formula & method & magnetic anisotropy constant [MJ/m³] \\
\hline
Fe4N (Pm-3m, γ' antiperovskite) & experiment & 0.029 \\
FePt (P4/mmm, L1_0, approximate, uniaxial Ku, easy axis c) & experiment & 7 \\
Ni (fcc, K1, cubic, 300 K) & experiment & -0.0045 \\
YMnO3 (hexagonal, uniaxial K1, derived assuming g = 2.0 and very small K2) & experiment & -3.2 \\
Ni3Fe (Pm-3m, ordered Cu3Au type, atomically ordered, 298 K) & experiment & -0.0025 \\
Li0.5Fe2.5O4 (spinel, K1, 293 K) & experiment & -0.0085 \\
Th2Co17 (298 K) & experiment & -0.53 \\
Cu2MnAl (bcc, 300 K) & experiment & -0.00047 \\
Mn0.98Fe1.86O4 (cubic ferrite, 293 K) & experiment & -0.0034 \\
Co0.7Zn0.3Fe2O4 (cubic ferrite, 293 K) & experiment & 0.0236 \\
Fe0.5Ni0.5 (K1; composition in %, 293 K) & experiment & 0.0033 \\
BaFe18O27 (K1) & experiment & 0.3 \\